Experimental results

| compound | microindentation hardness [kgf/mm²], lab-measured |
|---|---|
| TiC (1073 K) | 500 |
| VB2 | 2800 |
| AgGe2P3 (bcc lattice) | 730 |
| NbB2 (P6/mmm, AlB2 type) | 1700 |
| ThB4 (tetragonal) | 2040 |
| HfN (cubic, 50 gf load) | 1640 |
| Al2O3 (corundum) | 2060 |
| MnSiO3 (rhodonite, phase in steel inclusions) | 750 |
| TaC (fcc, 50 g load) | 1550 |
| HfC (50 g load, 293 K) | 2700 |
| Mg7Zn3 (25 g load, matrix phase in as-solidified alloy, 28.0 at.% Zn) | 322 |
| VC (face-centred cubic) | 2950 |
| BeO (P63mc, (000-1) face, wurtzite) | 1100 |
| NaCl (Fm-3m, (100) face, rock-salt, bulk value) | 26 |
| TiC (polycrystal, load 80-100 g, 10 s; hot-pressed and annealed) | 2640 |
| Mo2C (hexagonal) | 1500 |
| Cu2GeS3 (tetragonal, usually 50 g load) | 464 |
| Mo2N (fcc) | 1700 |
| AgInTe2 (I-42d, polycrystal, chalcopyrite) | 190 |
| CuGe2P3 (F-43m, sphalerite) | 850 |
| Al97.60Cu1.3Mg0.38Mn0.39Si0.16Cr0.13Ti0.04 (polycrystal, solid solution, homogenized at 500 C and quenched) | 145 |
| Mo3Si (load 100 g) | 1310 |
| Cr3C2 (50 g load, 293 K) | 2280 |
| VN (fcc, 50 g load) | 1520 |